compound & method & refractive index \\
\hline
NaAlSi3O8 (at 589 nm, albite, mean of the principal indices) & experiment & 1.52 \\
Pb0.814La0.124Zr0.4Ti0.6O3 (at 546 nm, in the basal plane) & experiment & 2.55 \\
Se (amorphous, at 1153 nm) & experiment & 2.5 \\
PbCr2(OH)4(CO3)2(H2O) (at 589 nm, least principal value) & experiment & 1.704 \\
Ag (at 1550 nm) & experiment & 0.368 \\
Na4Ge9O20 (at 589 nm, middle principal value) & experiment & 1.688 \\
Na2Ge4O9 (P63/m, along c) & experiment & 1.773 \\
Ca12Al14O33 (at 589 nm, cubic, may contain some hydroxyl) & experiment & 1.608 \\
NaAlSi2O6 (at 589 nm, jadeite, single mean value for birefringent mineral) & experiment & 1.65 \\
MgAl2O4 (Fd-3m, at 4000 nm, spinel) & experiment & 1.635 \\
CuPbAsO4OH (at 589 nm, greatest principal value) & experiment & 2.08 \\
Fe2(SO4)3(H2O)6 (at 589 nm, lausenite, natural mineral, least principal value) & experiment & 1.598 \\
Si (at 1395.1 nm, 299 K) & experiment & 3.4929 \\
NaCa2Mn2As3O12 (Ia-3d, at 589 nm, manganberzeliite, garnet) & experiment & 1.777 \\
LiNbO3 (R3c, at 1300 nm, along c) & experiment & 2.146 \\
NaAl3(PO4)2(OH)4 (at 589 nm, brazilianite, middle principal value) & experiment & 1.609 \\
SiO2 (at 589 nm, quartz) & experiment & 1.547 \\
CaLiAl2(AlBeSi2)O10(OH)2 (C2/c, at 589 nm, bityite, 2M1 polytype, greatest principal value) & experiment & 1.661 \\
I2 (at 325.5 nm) & experiment & 1.7 \\
SmCl3(H2O)6 (P2/c, at 589 nm, least principal value) & experiment & 1.564 \\
(NH4)2SO4 (at 589 nm, mascagnite, greatest principal value, 298 K) & experiment & 1.533 \\
Fe2TiO5 (at 589 nm, pseudobrookite, middle principal value) & experiment & 2.39 \\
Ca1.985Fe0.89Mn0.015Al2.165Ti0.005Si2.955O12(OH) (at 589 nm, epidote, natural, middle principal value) & experiment & 1.756 \\
Na4SnBe2Si6O16(OH)4 (at 589.3 nm, sorensenite, Kvanefjeld sample, least principal value) & experiment & 1.576 \\
Fe3(PO4)2(H2O)8 (at 589 nm, vivianite, increases as crystal turns blue by oxidation, middle principal value) & experiment & 1.598 \\
Na2(UO2)2(PO4)2(H2O)8 (P4/nmm, at 589 nm, sodium autunite, along c) & experiment & 1.558 \\
CaSiO3 (at 589 nm, wollastonite, triclinic, greatest principal value) & experiment & 1.634 \\
Ga (at 633 nm, labelled extraordinary ray) & experiment & 2.25 \\
Be2SiO4 (at 589 nm, phenacite, greatest principal value) & experiment & 1.67 \\
(PbMg0.3333Nb0.6667O3)0.62(PbTiO3)0.38 (at 633 nm, tetragonal, in the basal plane, 294 K) & experiment & 2.616 \\
CaAl2(Al2Si2O10)(OH)2 (C2/c, at 589 nm, margarite, middle principal value) & experiment & 1.645 \\
GaP (zincblende, at photon energy near the band gap, 300 K) & experiment & 3.452 \\